{"formula": "SrO (160 K)", "source": "experimental", "elastic constant C44 [GPa]": 59.6}
{"formula": "Au (fcc)", "source": "experimental", "elastic constant C44 [GPa]": 42}
{"formula": "Th (Fm-3m, α, fcc, 80 K)", "source": "experimental", "elastic constant C44 [GPa]": 49.52}
{"formula": "Si (Fd-3m, diamond, p-type, 410 ohm cm, 298 K)", "source": "experimental", "elastic constant C44 [GPa]": 79.62}
{"formula": "SiO2 (β, hexagonal, adiabatic, high-temperature phase)", "source": "experimental", "elastic constant C44 [GPa]": 36}
{"formula": "NaClO3 (cubic, 298 K)", "source": "experimental", "elastic constant C44 [GPa]": 11.6}
{"formula": "InAs (195 K)", "source": "experimental", "elastic constant C44 [GPa]": 39.95}
{"formula": "SiO2 (α, 298 K)", "source": "experimental", "elastic constant C44 [GPa]": 58.17}
{"formula": "Ca (Fm-3m, α (Cu type, fcc))", "source": "experimental", "elastic constant C44 [GPa]": 14}
{"formula": "Si (80 K)", "source": "experimental", "elastic constant C44 [GPa]": 80}
{"formula": "Ir (cubic, 300 K)", "source": "experimental", "elastic constant C44 [GPa]": 256}
{"formula": "Cu (Fm-3m, A1, adiabatic, 298 K)", "source": "experimental", "elastic constant C44 [GPa]": 75.1}
{"formula": "C (graphite (hexagonal))", "source": "experimental", "elastic constant C44 [GPa]": 4}
{"formula": "InAs (F-43m, zincblende, 298 K)", "source": "experimental", "elastic constant C44 [GPa]": 40}
{"formula": "NH4Br (solid, 300 K)", "source": "experimental", "elastic constant C44 [GPa]": 7.22}
{"formula": "Dy (P63/mmc, α, hcp, adiabatic, 298 K)", "source": "experimental", "elastic constant C44 [GPa]": 24.27}